{"formula": "Pb (for Sn)", "source": "experimental", "diffusion prefactor D0 [cm²/s]": 0.41}